Experimental results

FeF2 (P42/mnm, rutile) | experimental | Néel temperature 78 K
Pr0.65Sr0.05Ca0.3MnO3 (Pnma, polycrystal, orthorhombic perovskite, approximate, in 0.05 T) | experimental | Néel temperature 170 K